| compound | saturation magnetisation [T], measured |
|---|---|
| Fe2.4Ti0.6O4 (Fd-3m, inverse spinel, approximate, 298 K) | 0.157 |
| Fe2O3 (maghemite, 300 K) | 0.478 |
| FePt (P4/mmm, L1_0, 298 K) | 1.445 |
| Co (saturation flux density) | 1.7 |
| Mn2Sb (extrapolated from 190-790 Oe) | 0.385 |
| Y2.58Bi0.42Fe3.73Ga1.27O12 (Ia-3d, film, garnet, 4piMs of bubble material) | 0.0304 |
| Sm2Fe17N3 (spontaneous magnetic polarisation Js, 298 K) | 1.54 |
| NiFe2O4 (low-temperature limit (T to 0 K)) | 0.377 |